Values from experiment

## Fe26Ni6Ti64H100 (Fd-3m, NiTi2 type)
Measured results
unit cell: a = 12.012 Å

## Tl8GeTe5 (tetragonal)
Measured results
unit cell: a = 8.94 Å, c = 12.4 Å

## NH4Fe2F6 (CsAgFeF6 type)
Measured results
unit cell: a = 7.045 Å, b = 7.454 Å, c = 10.116 Å

## B13C2 (rhombohedral)
Measured results
unit cell: a = 5.67 Å, c = 12.19 Å